Measured properties

| composition | saturation moment per atom [μB], measured |
|---|---|
| Co (from low-temperature saturation magnetisation) | 1.72 |
| Fe (0 K) | 2.221 |
| NdFe7.14Co2.86SiC0.5 (I41/amd, powder, BaCd11 type, 4.2 K) | 1.34 |
| Co2NbAl (Fm-3m, L2_1) | 0.338 |
| Nd3Co13B2 (295 K) | 0.9733 |
| Sm3Fe26.7V2.3 (C2/m, powder, 298 K) | 1.06 |
| ErFe10V2 (I4/mmm, ThMn12 type, 4.2 K) | 0.644 |
| Co (P63/mmc, hcp) | 1.73 |
| SmCo4B (P6/mmm, CeCo4B type, 4.2 K) | 0.633 |
| Ba2Zn2Fe28O46 (X-type) | 0.705 |
| Cu0.071Cr0.944Fe1.985O4 (Fd-3m, spinel, 10 K) | 0.2997 |
| Fe2MoO4 (inverse spinel, 0 K) | 0.0257 |
| Fe5B2P (tetragonal, extrapolated to 0 K, 0 K) | 1.08 |
| Cu2MnAl | 0.9 |
| Fe16N2 (film, α'', average per Fe atom) | 2.58 |
| Y3Fe4.55Si0.45O12 (Ia-3d, garnet, extrapolated to infinite field and 0 K, 0 K) | 0.149 |